Laboratory data

According to lab measurements, RbH2AsO4 (neither constant stress nor constant strain, in the basal plane) has a static permittivity of 54.5. In the laboratory, KCl (sylvite) shows a static permittivity of 4.6. According to lab measurements, Li2WO4 (ceramic, rhombohedral, microwave frequency) has a static permittivity of 5.5. According to lab measurements, NH4H2PO4 (clamped, along c) has a static permittivity of 15. In the laboratory, Al2O3 (ceramic, at 9368 MHz, 99.5% alumina, bulk density 3.85 g/cm3) shows a static permittivity of 9.6. In the laboratory, CaMg(CO3)2 (dolomite, along c) shows a static permittivity of 6.8. In the laboratory, BiCo0.45Ti0.45Fe0.1O3 (ceramic, at 1 MHz, ball-milled 30 h, grain size about 250 nm, 573 K) shows a static permittivity of 426.5. According to lab measurements, BaBi0.15Co1.2Ti1.2Fe9.45O19 (ceramic, M-type hexaferrite, real part at 10 MHz, sintered at 900 C) has a static permittivity of 12.01. According to lab measurements, BaTiO3 (film, at 1 kHz, polycrystalline) has a static permittivity of 140. According to lab measurements, GdAlO3 (film, hexagonal) has a static permittivity of 15. According to lab measurements, BaZr0.30Ti0.70O3 (film, perovskite, at 100 kHz, zero field, polycrystalline film on Pt/Ti/SiO2/Si, 293 K) has a static permittivity of 485. In the laboratory, InP (298 K) shows a static permittivity of 12.61. According to lab measurements, Bi2SiO5 (orthorhombic) has a static permittivity of 30. In the laboratory, CaSO4 (polycrystal, anhydrite, at radio frequencies) shows a static permittivity of 6.5. According to lab measurements, BaSO4 (powder, barite, mineral filler grade) has a static permittivity of 7.3. According to lab measurements, BeO (ceramic, 99% beryllia, at 10 GHz, 298 K) has a static permittivity of 6.1.